Laboratory data

composition & method & thermal conductivity [W/(cm K)] \\
\hline
Ti0.02Mg0.75Fe0.41Al1.85O4 (Fd-3m, spinel, 147.8 K) & experiment & 0.039 \\
Al (high purity, corrected for impurity scattering and thermal expansion, 100 K) & experiment & 3 \\
GaAs (F-43m, zincblende, 470 K) & experiment & 0.28 \\
W (purity at least 99.9%, 100 K) & experiment & 2.4 \\